MoRe is a metallic conductor, and has no energy gap.

DyMo6S8 is a metal, with no energy gap.